Values from experiment

composition	thermal conductivity (lab-measured) [W/(m K)]
Na (100 K)	136
Be (polycrystal, grade O-30H, 298 K)	215